- Fe (α, 673 to 873 K): linear thermal expansion coefficient (experimental) 16.2 10⁻⁶/K
- TlBr (293 to 333 K): linear thermal expansion coefficient (experimental) 51 10⁻⁶/K
- BeAl2O4 (alexandrite, Cr-doped, along a): linear thermal expansion coefficient (experimental) 6 10⁻⁶/K
- Zr (P63/mmc, α, in the basal plane): linear thermal expansion coefficient (experimental) 5.7 10⁻⁶/K
- BaTi4O9 (293 K): linear thermal expansion coefficient (experimental) 7.4 10⁻⁶/K
- LaPO4: linear thermal expansion coefficient (experimental) 10.5 10⁻⁶/K
- V2AlC (along a): linear thermal expansion coefficient (experimental) 9.3 10⁻⁶/K
- W (680 K): linear thermal expansion coefficient (experimental) 4.8 10⁻⁶/K
- Ag (373 K): linear thermal expansion coefficient (experimental) 19.8 10⁻⁶/K
- Si (high purity, 600 K): linear thermal expansion coefficient (experimental) 3.842 10⁻⁶/K
- Al (polycrystal, 294 to 533 K): linear thermal expansion coefficient (experimental) 25.02 10⁻⁶/K
- Ti2AlC (along c): linear thermal expansion coefficient (experimental) 10 10⁻⁶/K